Reported measurements

composition	static permittivity (experimental)
BaCO3 (Pnma, witherite, at 167 kHz)	8.5
Al2O3 (R-3c, ceramic, α (corundum), 99% Al2O3 ceramic, 773 K)	10.3
Al2O3 (amorphous, film, approximate, dc-magnetron sputtered)	8
SiO2 (amorphous, fused quartz, at 3 GHz)	3.8
Cd2Nb2O7 (ceramic, 268 K)	1560
Cu2O	7.54
LiNbO3 (small AC field, along a, 298 K)	84
BN (at 1-30 GHz)	5
C (diamond)	5.9
SrTiO3 (Pm-3m, ceramic, cubic perovskite, approximate)	300
Ba0.875Bi0.125Mg0.08375Nb0.04125Ti0.875O3 (ceramic)	1050
HfO2 (film, mixed monoclinic and tetragonal phases, ALD film, maximum versus thickness)	26
LiNbO3 (for 128° Y-X SAW cut)	35
Si (listed only as dielectric constant)	12
PbTiO3 (film, polycrystalline sputtered film on Pt, 298 K)	200
Ba0.6Ca0.4Fe0.5Nb0.5O3 (ceramic, at 6.6 GHz)	54.5
ZnS (film, evaporated)	10
CuCl (F-43m, zincblende, constant strain)	7.7
Ba4.2Sm8.28Nd0.92Ti18O54 (ceramic, microwave frequency)	83
AlN (film, approximate value)	10
ZnO (hexagonal, constant stress, along a)	8.1
InP (microwave substrate)	12.4
Ca0.7La0.3Ti0.7Al0.3O3 (Pnma, ceramic, orthorhombic perovskite, at microwave frequency)	46
Fe2O3 (hematite, radio frequencies, natural mineral)	25
LiNbO3 (eps22, clamped, 2% ZrO2-doped, in the basal plane, 298 K)	51
(NH4)2BeF4 (deuterated (ND4), along b, 298 K)	9
Sb4O6 (Fd-3m, senarmontite, at about 2 MHz)	12.8
Al2O3 (amorphous, film, plasma-deposited at 480 C, at 1 MHz)	8.3
Ba0.7Sr0.3TiO3 (film, at 1 MHz, zero bias, W-doped)	1001
Hf0.37Ti0.75O2 (film, from MIM capacitance density, PEALD film with about 6% C and 2% Cl residue, 298 K)	21.6
MgF2	5.1
BaTiO3 (ceramic, sintered commercial hydrothermal powder, second grade, not fully dense, 293 K)	3750